Measured properties

composition & method & Néel temperature [K] \\
\hline
Cs2MnBr4(H2O)2 (P-1) & experiment & 2.8 \\
AlCo2O4 & experiment & 30 \\